Gd is metallic, so its bandgap is 0 eV. Take the bandgap of Gd₂Cl₃ to be 0.85 eV.